By experiment, one obtains for SrMn0.98Fe0.02O3 (P63/mmc, powder, hexagonal, 2p3/2, Mn4+ component, for Mn) a core-level binding energy of 643.9 eV.
Measurements on C (amorphous, film, ta-C, 1s, peak centre, doped with 2.13 at% B, for C) yield a core-level binding energy of 284.62 eV.
By experiment, one obtains for Ta (4d3/2, for Ta) a core-level binding energy of 239 eV.
By experiment, one obtains for CuInS2 (film, 3d5/2, In-rich film, for In) a core-level binding energy of 445.4 eV.